Values from experiment

When CaO (Fm-3m, rocksalt) is measured, the elastic constant C12 is 60 GPa. Researchers measured ZnS (zincblende, 298 K) and found that its elastic constant C12 is 64.4 GPa.